Experimental results

Mg2B2O5 (P21/c, at 589 nm, suanite, least principal value) | measured | refractive index 1.596
TiO2 (I41/amd, at 550 nm, anatase) | measured | refractive index 2.54
Na12Ca3Fe2Si12O36 (Pnnm, at 589 nm, imandrite, natural mineral, Fe partly substituted by Mn, Ti, Zr, least principal value) | measured | refractive index 1.605
EuCl3(H2O)6 (at 589.3 nm, monoclinic, middle principal value) | measured | refractive index 1.5784
Ca(VO)(Si4O10)(H2O)4 (at 589 nm, cavansite, greatest principal value) | measured | refractive index 1.551
(NaH2PO3)2(H2O)5 (at 589 nm, greatest principal value) | measured | refractive index 1.4493
Ag (at 1000 nm, 298 K) | measured | refractive index 0.069764
SiC (at 589 nm, α, mean for alpha-type, in the basal plane) | measured | refractive index 2.648
K2Pt(NO2)4Cl2 (isomer with Cl trans to NO2, greatest principal value) | measured | refractive index 1.81
CaF2 (at 404.6 nm, synthetic, 288 K) | measured | refractive index 1.4416
CdTe (film, at 700 nm, evaporated layer) | measured | refractive index 3.18
BaB2O4 (at 1064 nm, in the basal plane) | measured | refractive index 1.65